Laboratory data

Co (film, electrodeposited coating, typical value) | measured | Vickers hardness 280 kgf/mm²
Mg80Y5Ni15 (amorphous, melt-spun ribbon) | measured | Vickers hardness 224 kgf/mm²
CaF2 (Fm-3m, fluorite) | measured | Vickers hardness 180 kgf/mm²
Ir (Fm-3m, fcc, annealed) | measured | Vickers hardness 370 kgf/mm²